NbC (microhardness, load-dependent, approximate guide value) by measurement -> Vickers hardness 2400 kgf/mm²
CrN (Fm-3m, NaCl type, HV 0.01) by measurement -> Vickers hardness 1890 kgf/mm²
Cu3SnS4 (I-42m, kuramite, 20 g load, natural mineral with minor Fe and Zn) by measurement -> Vickers hardness 390 kgf/mm²
Si3N4 (ceramic, HV10 load) by measurement -> Vickers hardness 1600 kgf/mm²
B (R-3m, β-rhombohedral, 100 g load, 298 K) by measurement -> Vickers hardness 2800 kgf/mm²
Ge ((110) face, 200 g load, 298 K) by measurement -> Vickers hardness 860 kgf/mm²
Pd11Te2Se2 (Fd-3m, miessiite, 100 g load) by measurement -> Vickers hardness 362 kgf/mm²
USi2 by measurement -> Vickers hardness 700 kgf/mm²
TiN (Fm-3m, film, NaCl structure, PACVD at 483 °C, chlorine-containing, 0.05 N load) by measurement -> Vickers hardness 2070 kgf/mm²
SrB6 by measurement -> Vickers hardness 2900 kgf/mm²
MnTe0.07Se0.93 (Fm-3m, NaCl type) by measurement -> Vickers hardness 82 kgf/mm²
Al2O3 by measurement -> Vickers hardness 1910 kgf/mm²
SiB6 (HV 0.1) by measurement -> Vickers hardness 2300 kgf/mm²
Al2SiO4F2 (topaz) by measurement -> Vickers hardness 1430 kgf/mm²
Fe3C (orthorhombic cementite) by measurement -> Vickers hardness 1100 kgf/mm²
Al2O3 (ceramic) by measurement -> Vickers hardness 2200 kgf/mm²